{"formula": "Pb5(AsO4)3Cl (P63/m, at 589 nm, mimetite, apatite type, along c)", "source": "experimental", "refractive index": 2.13}